As (α, grey, 298 K) by measurement -> heat capacity 25 J/(mol K)
ZrBr4 (from polynomial fit against temperature, 298 K) by measurement -> heat capacity 124 J/(mol K)
MgCO3 (R-3c, magnesite, 291 K) by measurement -> heat capacity 75 J/(mol K)
Bi (rhombohedral, 300 K) by measurement -> heat capacity 26 J/(mol K)
NaAlCO3(OH)2 (dawsonite, 298.15 K) by measurement -> heat capacity 143 J/(mol K)
Al (293 K) by measurement -> heat capacity 24 J/(mol K)
Au (273 K) by measurement -> heat capacity 25 J/(mol K)
Sn (gray, 293 K) by measurement -> heat capacity 25 J/(mol K)
Ni (mean over temperature range, 293 to 373 K) by measurement -> heat capacity 27 J/(mol K)
As (from polynomial fit to data, 291 K) by measurement -> heat capacity 25 J/(mol K)
MgO (mean over 0-100 C, 273 to 373 K) by measurement -> heat capacity 41 J/(mol K)
SrCO3 (strontianite, 291 K) by measurement -> heat capacity 81 J/(mol K)
Mg7Si8O22(OH)2 (anthophyllite, 273 K) by measurement -> heat capacity 578 J/(mol K)
Sm2O3 (298 K) by measurement -> heat capacity 114 J/(mol K)
Na2Ti3O7 (298 K) by measurement -> heat capacity 229 J/(mol K)
Pt (273 K) by measurement -> heat capacity 26 J/(mol K)
PbO2 (298.15 K) by measurement -> heat capacity 64 J/(mol K)
Ag (296 K) by measurement -> heat capacity 25 J/(mol K)
Cr23C6 (298.15 K) by measurement -> heat capacity 629 J/(mol K)
CdAl2O4 (298 K) by measurement -> heat capacity 130 J/(mol K)
Ti (α (hcp), 298 K) by measurement -> heat capacity 25 J/(mol K)
CdSO4 (298 K) by measurement -> heat capacity 100 J/(mol K)
BaSO4 (298 K) by measurement -> heat capacity 102 J/(mol K)
Cr (Im-3m, bcc) by measurement -> heat capacity 23 J/(mol K)